Laboratory data

Experiment gives CaSO4 (anhydrite, specific gravity of mineral) a density of 2.98 g/cm³. Experiment gives Ba (bcc, 293 K) a density of 3.65 g/cm³. Experiments find that SrSO4 (celestite, approximate specific gravity) has a density of 3.97 g/cm³. Experiments find that Be (polycrystal, hot pressed, 298 K) has a density of 1.85 g/cm³. Experiment gives EuB6 (Pm-3m, cubic, CsCl type) a density of 4.94 g/cm³. Experiment gives In (tetragonal, 293 K) a density of 7.28 g/cm³. Experiment gives Pr (273.15 K) a density of 6.7 g/cm³. Experiments find that Ta (near STP) has a density of 16.4 g/cm³. Experiment gives FeO (wuestite) a density of 5.7 g/cm³. Experiment gives SiO2 (amorphous, fused silica, 293 K) a density of 2.202 g/cm³. Experiment gives PbS (Fm-3m, NaCl type, 300 K) a density of 7.596 g/cm³. Experiments find that TiO2 (I41/amd, powder, anatase, pigment, given as specific gravity) has a density of 3.9 g/cm³. Experiments find that Mn4AsSi3O12(OH) (P21/c, tiragalloite, calculated from X-ray cell) has a density of 3.86 g/cm³. Experiment gives Pm (P63/mmc, α, dhcp) a density of 7.264 g/cm³. Experiments find that Ag2FeSiS4 (monoclinic, calculated from X-ray cell) has a density of 4.242 g/cm³. Experiments find that LiMnInF6 (hexagonal, LiFeInF6 type) has a density of 4.45 g/cm³.